Laboratory data

Ta2P (Ta2P type, oP36, shortest Ta-Ta distance, for Ta-Ta) by measurement -> bond length 2.9 Å
NdP (Fm-3m, NaCl type (B1), for Nd-P) by measurement -> bond length 2.9 Å
Sn3O(OH)2SO4 (mean, 4-coordinate Sn site, for Sn-O) by measurement -> bond length 2.3 Å
LiNbO3 (longer of two Nb-O bonds, for Nb-O) by measurement -> bond length 2.1 Å
Ca2CrO4Cl (Pbcm, longer of two Cr-O distances, for Cr-O) by measurement -> bond length 1.7 Å
Hg (β, tetragonal, for Hg-Hg, 77 K) by measurement -> bond length 2.8 Å
CaMn2O4 (marokite, octahedral Mn3+ site, mean of four short bonds, for Mn-O) by measurement -> bond length 1.9 Å
Sr2GeS4 (P21/m, monoclinic, to S(3), two bonds, for Ge-S) by measurement -> bond length 2.2 Å
H3PO4 (P21/c, monoclinic, three longer P-OH bonds, for P-O) by measurement -> bond length 1.6 Å
Bi (for Bi-Bi) by measurement -> bond length 3.1 Å
Y0.4Pr0.6Ba2Cu3O7 (orthorhombic, Cu(2)-O(1) bond, for Cu-O) by measurement -> bond length 2.3 Å
KLi6IrO6 (R-3m, stuffed α-Li6UO6 type, shorter of two distances, for Li-O) by measurement -> bond length 1.9 Å
Cs2UO2Br4 (for U-O) by measurement -> bond length 1.7 Å
YOF (fluorite, metal-anion distance, O and F not distinguished, for Y-(O,F)) by measurement -> bond length 2.3 Å
BaIrO3 (I4/mcm, powder, 3C perovskite, high-pressure phase synthesised at 25 GPa, retained at ambient pressure, for Ir-O) by measurement -> bond length 2 Å
ZrCl (shortest Zr-Zr separation, layer structure, for Zr-Zr) by measurement -> bond length 3 Å